Task: give the experimental result for KAl3Si3O10(OH)2 (muscovite, 298 K).
Answer: standard entropy 73.2 cal/(mol K)

Q: What standard entropy has been measured for P (red, 298 K)?
A: 5.4 cal/(mol K).

Q: What standard entropy has been measured for Tl2Se (298 K)?
A: 43.05 cal/(mol K).

Q: What standard entropy has been measured for Gd (298.15 K)?
A: 16.24 cal/(mol K).